[lab-measured] Te (at 10200 nm, along c, 298 K): refractive index = 6.2
[lab-measured] CaCO3 (at 1497 nm, in the basal plane): refractive index = 1.6
[lab-measured] VSi2 (P6222, at 590.4 nm, C40, in the basal plane): refractive index = 3.9
[lab-measured] ZnS (film, visible range, nominal design value): refractive index = 2.4
[lab-measured] Al2O3 (R-3c, at 700 nm, corundum (ruby), ruby, about 0.05% Cr, in the basal plane): refractive index = 1.8
[lab-measured] Pb5(AsO4)3Cl (at 691 nm, mimetite, in the basal plane): refractive index = 2.1
[lab-measured] GaK(SO4)2(H2O)12 (Pa-3, at 589 nm, alum): refractive index = 1.5
[lab-measured] SiC (P63mc, at 589 nm, 4H, along c, 300 K): refractive index = 2.7